Measured properties

formula	optical gap (experimental) [eV]
Cu3AsSe4 (powder, diffuse reflection, 300 K)	0.88
Se (amorphous, edge at absorption coefficient 1e5 cm-1)	2.3
CdS (film, hexagonal, direct, air annealed with CdCl2, chemical bath pH 10.5, optical transmission)	2.3
CdAs2 (E perpendicular to c, apparent absorption edge, polarized optical absorption, in the basal plane)	1.04
Se (amorphous, black amorphous)	1.65
In2S3 (film, β, Sn-doped, Sn:In molar ratio 1%, direct-gap Tauc fit, Tauc plot)	2.8
Sn2S3 (film, orthorhombic, direct, chemical bath deposited)	1.3
Ge2Sb2Te5 (hexagonal, degenerate p-type, Burstein-Moss shifted)	0.5
PbTe (300 K)	0.29
CdS (film, hexagonal, direct, 550 nm thick on FTO, transmission, 298 K)	2.41
Ba0.7Sr0.3TiO3 (film, perovskite, direct allowed, [011]-oriented epitaxial film on MgO, transmission)	3.5
P (phosphorene (black phosphorus), exciton PL peak, 4 layers thick, photoluminescence peak)	0.84